Values from experiment

Si (n-type Si, with NiSi) | experimental | Schottky barrier for electrons 0.67 eV
GaAs ((100) face, n-type, chemically etched, lowest BEEM threshold, with Au) | experimental | Schottky barrier for electrons 0.89 eV
GaAs (n-type, unirradiated reference diode, approximate value from C^-2(V) intercept, with Au) | experimental | Schottky barrier for electrons 1 eV
GaN (NH3 vapor cleaned surface, with Ag) | experimental | Schottky barrier for electrons 0.6 eV